compound	unit cell (measured)
Ca4P6O19 (trömelite, triclinic, composition uncertain)	a = 9.4 Å, b = 13.39 Å, c = 7.07 Å
K3Cr(CN)6 (triclinic, 4.2 K)	a = 8.45 Å, b = 10.576 Å, c = 13.557 Å
HfSe2 (P-3m1)	c = 6.158 Å
YC2 (I4/mmm, tetragonal, CaC2 type)	a = 3.66 Å, c = 6.169 Å